Reported measurements

By experiment, one obtains for Si (n-type, with PtSi) a Schottky barrier for electrons of 0.84 eV.
Measurements on GaAs (as deposited, unannealed, approximate value, with Al) yield a Schottky barrier for electrons of 0.7 eV.